Measured properties

| formula | bond length [Å], lab-measured |
|---|---|
| Ni4B3 (monoclinic mC28, shortest, for Ni-Ni) | 2.51 |
| H2O (ice, hydrogen-bond donor-acceptor distance, for O-O) | 2.76 |
| Hg3O2Cl2 (P21/c, Hg2 site, shorter Hg-O distance, for Hg-O) | 2.16 |
| Pr2Si2O7 (RE Di A, mean over second 9-coordinated Pr site, for Pr-O) | 2.59 |
| FeS2 (Pnn2, marcasite, for S-S) | 2.223 |
| Bi1.8Ce0.2Mo3O12 (powder, ordered defect scheelite, Mo(2)-O(6) bond, for Mo-O) | 1.98 |
| KHF2 (F to F distance across F-H-F hydrogen bond, for F-F) | 2.26 |
| N3P3Cl6 (exocyclic bond, for P-Cl) | 1.98 |
| Pb2Sr2AmCu3O8 (powder, for Am-O) | 2.22 |
| SrSe (Fm-3m, rock-salt, for Sr-Se) | 3.122 |
| MnF3 (monoclinic, shortest of three Mn-F pairs, Jahn-Teller distorted octahedron, for Mn-F) | 1.79 |
| TeO2 (α, equatorial, two equal bonds, for Te-O) | 1.9 |
| Fe2(SO4)3 (P21/c, powder, monoclinic, average for Fe(1) site, for Fe-O, 4.2 K) | 1.992 |
| Ni21Sn2P6 (Fm-3m, C6Cr23 type, for Ni-Ni) | 2.3774 |
| NiCl2(H2O)2 (for Ni-O) | 2.04 |
| Fe (Fm-3m, γ (fcc), high-temperature phase, for Fe-Fe) | 2.57 |
| KNbO3 (perovskite, for K-Nb) | 3.48 |
| NaMn(H2PO3)3(H2O) (Pbca, shortest of six, for Mn-O) | 2.137 |
| Bi2Mo3O12 (powder, ordered defect scheelite, Mo(1)-O(2) bond, for Mo-O) | 1.8 |
| Ba2BiInS5 (Cmc21, for In-S, 293 K) | 2.447 |
| Ti2O3 (R-3c, corundum, shortest metal-metal distance, for Ti-Ti, along c) | 2.59 |
| LiI (solid compared with melt, probably near melting point, for Li-I) | 3.12 |
| AlP (for Al-P) | 2.35 |
| Na2ClB(OH)4 (teepleite, for Na-Cl) | 2.82 |